Reported measurements

Q: What isomer shift has been measured for Fe0.785Mn0.215 (polycrystal, ε, relative to α-Fe at 298 K, for Fe, 298 K)?
A: -0.14 mm/s.

Task: give the experimental result for FeCO3 (siderite, against metallic Fe; octahedral Fe2+, for Fe, 298 K).
Answer: isomer shift 1.2 mm/s

Q: What isomer shift has been measured for Cr0.1Co0.4Zn0.5Fe2O4 (Fd-3m, spinel, against metallic iron, tetrahedral A site, for Fe, 298 K)?
A: 0.15 mm/s.

Q: What isomer shift has been measured for Ru(NH3)5(CO)Br2 (centre shift relative to Ru metal, for Ru, 4.2 K)?
A: -0.54 mm/s.

Task: give the experimental result for IBr (129I, relative to ZnTe, for I, 77 K).
Answer: isomer shift 1.2 mm/s

Task: give the experimental result for TiFe2 (P63/mmc, hexagonal Laves, MgZn2 type, relative to α-Fe; a and h sites, for Fe, 298 K).
Answer: isomer shift -0.29 mm/s

Task: give the experimental result for K2IrCl6 (193Ir 73 keV line, against 193Os/Os source, for Ir, 4.2 K).
Answer: isomer shift -1.4 mm/s

Task: give the experimental result for YCoFe3B (6i site, relative to alpha-Fe, for Fe, 78 K).
Answer: isomer shift -0.042 mm/s

Task: give the experimental result for FeCl2(H2O) (relative to iron metal, for Fe, 298 K).
Answer: isomer shift 0.96 mm/s

Q: What isomer shift has been measured for Mn1.8Fe0.2Sb (relative to metallic iron, for Fe, 80 K)?
A: 0.6 mm/s.

Task: give the experimental result for Fe (dilute 119Sn impurity in host metal, relative to alpha-Sn, for Sn, 298 K).
Answer: isomer shift -0.42 mm/s

Q: What isomer shift has been measured for Gd2Fe14C (relative to alpha-Fe, 16k2 site, for Fe, 4.2 K)?
A: 0 mm/s.